composition & method & Curie temperature [K] \\
\hline
Ni2MnSn (Heusler) & experiment & 340 \\